Experimental results

FeI2 (trigonal) | experimental | standard entropy 170 J/(mol K)
PrBr3 (298.15 K) | experimental | standard entropy 192.4 J/(mol K)
CoF3 (trigonal) | experimental | standard entropy 93 J/(mol K)
CeO2 (cubic) | experimental | standard entropy 62 J/(mol K)